{"formula": "Re (298 K)", "source": "lab-measured", "elastic constant C12 [GPa]": 270}
{"formula": "(Mg0.91Fe0.09)2SiO4 (Fd-3m, ringwoodite (γ))", "source": "lab-measured", "elastic constant C12 [GPa]": 118}
{"formula": "Ni3Al (Pm-3m, L1_2, extrapolated to 0 K, 0 K)", "source": "lab-measured", "elastic constant C12 [GPa]": 149}
{"formula": "Dy (300 K)", "source": "lab-measured", "elastic constant C12 [GPa]": 25}
{"formula": "Mo", "source": "lab-measured", "elastic constant C12 [GPa]": 163}
{"formula": "NaBi(MoO4)2 (I41/a, scheelite type)", "source": "lab-measured", "elastic constant C12 [GPa]": 52}
{"formula": "GaS (P63/mmc, β)", "source": "lab-measured", "elastic constant C12 [GPa]": 33}
{"formula": "Co (P63/mmc, hcp, adiabatic, 298 K)", "source": "lab-measured", "elastic constant C12 [GPa]": 165}